Measured properties

composition & method & formation enthalpy [kcal/mol] \\
\hline
CsCl (298 K) & experiment & -102 \\
Li2O2 & experiment & -144.8 \\
NaNO3 (II, 298 K) & experiment & -111.54 \\
AuCl3(H2O)2 (298 K) & experiment & -167.7 \\
Hg2Cl2 (298 K) & experiment & -62 \\
CoBr2 (298 K) & experiment & -53.5 \\
MnO2 (amorphous, 291 K) & experiment & -115.5 \\
SrCO3 (strontianite, 298 K) & experiment & -294.6 \\
TiN (Fm-3m, NaCl type) & experiment & -81 \\
La(NO3)3(H2O)4 (298 K) & experiment & -592.3 \\
NbO2 (deformed rutile, third-law analysis of data at 1100-1300 K, 298.15 K) & experiment & -187.8 \\
HgO (298 K) & experiment & -21.68 \\
Na4Sn (298 K) & experiment & -21 \\
Na2SiO3 (298 K) & experiment & -363 \\
MnWO4 (huebnerite, 298 K) & experiment & -312 \\
RuBr3 (298 K) & experiment & -33 \\
RbHSO4 (orthorhombic) & experiment & -273.7 \\
Fe2O3 (alpha, haematite, 298 K) & experiment & -195 \\
NiBi (298 K) & experiment & -1.85 \\
PbSiO3 (alamosite) & experiment & -273.5 \\
Ti5Si3 (298 K) & experiment & -139 \\
BaF2 (298 K) & experiment & -286.9 \\
(NH4)2SO4 & experiment & -283.5 \\
NaCN & experiment & -23.1 \\
Fe2P (298 K) & experiment & -36 \\
B2O3 (crystalline, 298 K) & experiment & -303 \\
CsTiCl3 & experiment & -245.7 \\
SrCl2 & experiment & -197.8 \\
Na2CO3 (291 K) & experiment & -269.67 \\
Ni(CNS)2 (298 K) & experiment & 22.8 \\
KBH4 (Fm-3m, face-centred cubic, 298 K) & experiment & -58 \\
HgS (298 K) & experiment & -13.9 \\